Values from experiment

According to lab measurements, Na2Ca(PO4)F (nacaphite) has a unit cell of a = 5.323 Å, b = 12.21 Å, c = 7.096 Å. In the laboratory, DyO0.77F1.46 (P4/nmm, tetragonal PbFCl type) shows a unit cell of a = 3.933 Å, c = 5.45 Å. In the laboratory, Ni3Sn2S2 (rhombohedral) shows a unit cell of c = 13.196 Å. In the laboratory, SnS2 (P-3m1, CdI2 type) shows a unit cell of a = 3.63 Å. In the laboratory, BaCrO4 shows a unit cell of a = 9.112 Å, b = 5.541 Å, c = 7.343 Å. According to lab measurements, ErNi4In (F-43m, MgCu4Sn type) has a unit cell of a = 6.996 Å. In the laboratory, Mn (γ, tetragonal, stabilized at room temperature) shows a unit cell of a = 3.784 Å. In the laboratory, Mn2O3 (Ia-3, Mn2O3 type) shows a unit cell of a = 9.41 Å. According to lab measurements, Na8Ge(OH)6(H2O)2Al6Ge6O24 (P63, cancrinite type) has a unit cell of a = 13.023 Å, c = 5.204 Å. According to lab measurements, KMo5O15(OH)(H2O)2 (P63/m) has a unit cell of a = 10.55 Å, c = 3.727 Å. In the laboratory, Be (P63/mmc, hcp, 301 K) shows a unit cell of a = 2.287 Å. According to lab measurements, Mo2C (hexagonal) has a unit cell of a = 2.994 Å, c = 4.722 Å. According to lab measurements, PbTa2O6 (orthorhombic ferroelectric, 298 K) has a unit cell of a = 17.68 Å, b = 17.72 Å. In the laboratory, CoO (tetragonal, below 280 K) shows a unit cell of a = 4.264 Å, c = 4.214 Å. According to lab measurements, Os2Si3 (orthorhombic Ru2Ge3 type) has a unit cell of b = 8.962 Å. In the laboratory, Ca2Cu4O6 (film, two-leg spin ladder, epitaxial on MgO) shows a unit cell of a = 3.9 Å, b = 11.4 Å, c = 12.4 Å. In the laboratory, GdMnO3 (orthorhombic) shows a unit cell of c = 7.432 Å. According to lab measurements, Ca6Al2(OH)12(B(OH)4)4(OH)2(H2O)22 (P3c1, borate ettringite) has a unit cell of a = 11.03 Å, c = 10.699 Å. According to lab measurements, HgBa2CaCu2O6 (annealed in O2) has a unit cell of a = 3.862 Å, c = 12.705 Å. According to lab measurements, AuCs (Pm-3m, CsCl type) has a unit cell of a = 4.262 Å. In the laboratory, NiSe1.04 (P63/mmc, powder, NiAs type, 293 K) shows a unit cell of a = 3.656 Å, c = 5.348 Å. According to lab measurements, Cs2RbCeF7 (cubic, (NH4)3ZrF7 type) has a unit cell of a = 9.79 Å. According to lab measurements, Ca4Si2O7F2 (cuspidine, mineral, some OH replacing F) has a unit cell of b = 10.43 Å, c = 7.55 Å. In the laboratory, Er1.2Pr0.8Co13Mn4 (P63/mmc, Th2Ni17 type) shows a unit cell of a = 8.408 Å, c = 8.246 Å. According to lab measurements, Na5P3O10 (monoclinic) has a unit cell of a = 18.55 Å, b = 5.363 Å, c = 9.643 Å. In the laboratory, CaAl3(PO4)2(OH)5(H2O) (triclinic dimorph of crandallite) shows a unit cell of a = 7.01 Å, b = 9.819 Å, c = 9.697 Å. In the laboratory, Mn27Si47 (approximate, common to the higher manganese silicides) shows a unit cell of a = 5.53 Å. In the laboratory, SmMnO3 (orthorhombic) shows a unit cell of c = 7.483 Å. According to lab measurements, AgLa5S8 (I-43d, Th3P4 type) has a unit cell of a = 8.699 Å. According to lab measurements, SiO2 (low cristobalite) has a unit cell of a = 4.97 Å, c = 6.93 Å. According to lab measurements, Mg (hcp) has a unit cell of a = 3.203 Å, c = 5.2 Å. In the laboratory, KH2PO4 (tetragonal, point group -42m) shows a unit cell of a = 7.448 Å.